[experimental] SiC (P63mc, 6H, donor, hexagonal site, N at this site 1.2e17 cm-3, for N): defect level below the conduction band = 83 meV
[experimental] GaP (donor, P site, optical ionization, for S): defect level below the conduction band = 110.5 meV
[experimental] Si (double donor, 0/+, isolated tetrahedral, 1s(A1) ground state, for S): defect level below the conduction band = 318.32 meV
[experimental] Ge (donor, for Li): defect level below the conduction band = 9.89 meV
[experimental] GaN (donor, for Te): defect level below the conduction band = 50 meV
[experimental] Ge (donor, ground state (lowest 1S level), for P): defect level below the conduction band = 12.89 meV
[experimental] Si (donor, for As): defect level below the conduction band = 54 meV
[experimental] GaP (donor, at infinite dilution, for Te): defect level below the conduction band = 93 meV